Values from experiment

compound	vacancy migration energy (measured) [eV]
NaBr (for Na)	0.8